Laboratory data

As measured, Er (295 K) is found to have a resistivity of 81.2 μΩ cm.
As measured, Ag (99.9% Ag, 291 K) is found to have a resistivity of 1.66 μΩ cm.
Zn (polycrystal, 293 K) was studied experimentally, and its resistivity equals 6.16 μΩ cm.
As measured, ZrC (conductivity, 298 K) is found to have a resistivity of 63.3 μΩ cm.
As measured, Zn (78.2 K) is found to have a resistivity of 1.04 μΩ cm.
As measured, Au (native mineral, average value) is found to have a resistivity of 2.4 μΩ cm.
As measured, Mo2C (P63/mmc, β, Fe2N type) is found to have a resistivity of 71 μΩ cm.
Ag (1200 K) was studied experimentally, and its resistivity equals 8.089 μΩ cm.
Zr (298 K) was studied experimentally, and its resistivity equals 43 μΩ cm.
Au (75 K) was studied experimentally, and its resistivity equals 0.43 μΩ cm.
As measured, Mo4O11 (γ, orthorhombic, along b, 300 K) is found to have a resistivity of 70 μΩ cm.
Cu0.796Pd0.204 (70 wt% Cu, 400 K) was studied experimentally, and its resistivity equals 17.78 μΩ cm.
TaSi2 (film, typical value for thermally formed silicide) was studied experimentally, and its resistivity equals 50 μΩ cm.
As measured, Zr (residual resistivity subtracted, 150 K) is found to have a resistivity of 17.6 μΩ cm.
As measured, Pu (monoclinic, 293 K) is found to have a resistivity of 141 μΩ cm.
YB6 (298 K) was studied experimentally, and its resistivity equals 38.7 μΩ cm.